Laboratory data

formula	effective paramagnetic moment (measured) [μB]
K2Mn(SO4)2(H2O)6 (for Mn, 80 K)	5.9
(NH4)2Mn(SO4)2(H2O)6 (for Mn, 300 K)	5.9
MnAu (β, for Mn)	3.9
Pr2O3 (Ia-3, cubic, Mn2O3 type, for Pr)	3.6
TbIr2Si2 (I, for Tb)	10
NdRhIn5 (for Nd, along [100])	3.5
MnSe (Fm-3m, rock salt, for Mn)	5.7
SmS (for Sm)	3.5
ZnCr2O4 (approximate value, for Cr, 297 to 340 K)	3.8
Er3Al2 (polycrystal, for Er)	10
Mn0.33TaS2 (P6322, for Mn)	4.8
YbCu2Si2 (for Yb)	4.2
MnTe (hexagonal, for Mn)	6
TmH2.95 (polycrystal, for Tm)	7.5
TbZn (Pm-3m, CsCl type, for Tb)	9.1
Fe (α, for Fe)	3.1
GdP (for Gd)	7.7
CaFe2O4 (Pnma, for Fe)	5.4
GdRhPb (P-62m, ZrNiAl type, Curie-Weiss fit above 50 K, 0.1 T, for Gd, along a)	8.1
ErMn6Sn6 (for Mn)	3.5
Tb2Ti2O7 (Curie-Weiss fit at high temperature, for Tb)	9.6
TbAl2 (for Tb)	9.8
Ho2(SO4)3(H2O)8 (for Ho)	10
HoMn6Sn6 (for Mn)	3.6
Ce (apparent moment at ordinary temperatures, for Ce)	2.5
Co6W6C (η-carbide type, for Co)	1.1
SmBa2Cu3O7 (oxygen deficiency delta unspecified; Curie-Weiss fit, for Sm)	1.3
ErAu (Pm-3m, CsCl type, for Er)	9.4
YBa2Cu3O7 (orthorhombic, average per Cu ion, for Cu)	0.29
Gd (α, for Gd, 363 to 634 K)	8
AgF2 (for Ag)	1
TmNi2B2C (for Tm, along c, 200 to 300 K)	7.5